{"formula": "Ca0.882Er0.118S1.059 (Fm-3m, powder, NaCl type, mean cation-S distance, cation vacancies, prepared at 1200 C, for (Ca,Er)-S)", "source": "experimental", "bond length [Å]": 2.838}